Laboratory data

Task: give the experimental result for NH4H2PO4 (sign convention uncertain, pressure probably taken as positive, 293 K).
Answer: piezoelectric coefficient d36 -46 pC/N

Task: give the experimental result for NH4H2PO4 (opposite sign convention).
Answer: piezoelectric coefficient d36 -45.6 pC/N

Task: give the experimental result for NH4H2PO4 (273 K).
Answer: piezoelectric coefficient d36 50 pC/N

Q: What piezoelectric coefficient d36 has been measured for KH2PO4 (tetragonal)?
A: 22.4 pC/N.

Task: give the experimental result for KH2PO4 (point group -42m).
Answer: piezoelectric coefficient d36 21 pC/N

Task: give the experimental result for NH4H2AsO4 (tetragonal, paraelectric, 298 K).
Answer: piezoelectric coefficient d36 31 pC/N

Q: What piezoelectric coefficient d36 has been measured for BiB3O6 (α, 298 K)?
A: 13 pC/N.

Q: What piezoelectric coefficient d36 has been measured for MgSO4(H2O)7?
A: -3.8 pC/N.